Laboratory data

Gd2Fe3Si5 (P4/mnc, Sc2Fe3Si5 type) by measurement -> Curie-Weiss temperature -15 K
Gd2.671S4 (I-43d, 8.7e+19 carriers per cm³, Th3P4 type) by measurement -> Curie-Weiss temperature 10 K
GdB4 (fit 82-300 K) by measurement -> Curie-Weiss temperature -50 K
GdIn by measurement -> Curie-Weiss temperature -66 K
TbAu2Si2 by measurement -> Curie-Weiss temperature -14 K
CeIn3 by measurement -> Curie-Weiss temperature -50 K
GdH2 (polycrystal) by measurement -> Curie-Weiss temperature 3 K
FeCl3 (150 to 400 K) by measurement -> Curie-Weiss temperature -12 K
Nd (fit above 109 K) by measurement -> Curie-Weiss temperature 10 K
LiMg0.5Mn1.5O4 (spinel) by measurement -> Curie-Weiss temperature 45 K
NiPdF6 (R-3, LiSbF6 type) by measurement -> Curie-Weiss temperature 4 K
YbFe6Ge6 by measurement -> Curie-Weiss temperature 103 K